Measurements on Fe80Si10B10 (amorphous, melt-spun wire) yield a Vickers hardness of 830 kgf/mm².